As measured, MgFe4(SO4)6(OH)2(H2O)20 (P-1, at 589 nm, magnesiocopiapite, middle principal value) is found to have a refractive index of 1.529. PbSe (film, at 5400 nm) was studied experimentally, and its refractive index equals 4.87. SbTaO4 (at 589 nm, stibiotantalite, middle principal value) was studied experimentally, and its refractive index equals 2.4. As measured, Na2CaMg5Si8O22F2 (at 589 nm, middle principal value) is found to have a refractive index of 1.614. As measured, Ta2O5 (amorphous, film, 22.6 nm sol-gel film, UV-irradiated at 350 C) is found to have a refractive index of 2.15. As measured, Na2Ca2Al6Si9O30(H2O)8 (at 589 nm, mesolite, greatest principal value) is found to have a refractive index of 1.506. ZnSe (at 10600 nm) was studied experimentally, and its refractive index equals 2.4. BN (at 630 nm, cubic) was studied experimentally, and its refractive index equals 2.12. Be (at 10000 nm) was studied experimentally, and its refractive index equals 11.9. NaAl3(PO4)2(OH)4 (at 589 nm, brazilianite, least principal value) was studied experimentally, and its refractive index equals 1.604. SiO2 (P43212, at 589 nm, cristobalite (low, tetragonal), along c) was studied experimentally, and its refractive index equals 1.484. As measured, Be (at 688.8 nm, 298 K) is found to have a refractive index of 3.47.